Measured properties

## AlSb (F-43m, zincblende)
Measured results
spin-orbit splitting of the valence band: 0.68 eV